Measurements on FeCr2Se4 (monoclinic, NiAs-related) yield a unit cell of a = 6.242 Å.